CoF3 (rhombohedral, VF3-related) | lab-measured | magnetic order antiferromagnetic